Measured properties

By experiment, one obtains for CeSn3 (Pm-3m, AuCu3 type, 298 K) a formation enthalpy of -49.08 kcal/mol. By experiment, one obtains for Zn3N2 (298 K) a formation enthalpy of -5.3 kcal/mol. Measurements on Na2SiO3(H2O)5 (298 K) yield a formation enthalpy of -720 kcal/mol. By experiment, one obtains for Eu2O3 (monoclinic, 298 K) a formation enthalpy of -394 kcal/mol. By experiment, one obtains for CoI2 (298 K) a formation enthalpy of -22.2 kcal/mol. Measurements on KMg3AlSi3O10F2 (298 K) yield a formation enthalpy of -1497 kcal/mol. Measurements on U(SO4)2 (298 K) yield a formation enthalpy of -554 kcal/mol. Measurements on CdI2(NH3)6 (298 K) yield a formation enthalpy of -173 kcal/mol. By experiment, one obtains for OsO4 (yellow, c II, 298 K) a formation enthalpy of -93.4 kcal/mol. By experiment, one obtains for ScB2 (298 K) a formation enthalpy of -63.3 kcal/mol. By experiment, one obtains for Na2Si2O5 a formation enthalpy of -589.8 kcal/mol. Measurements on K2Se (CaF2 type, 298 K) yield a formation enthalpy of -89 kcal/mol.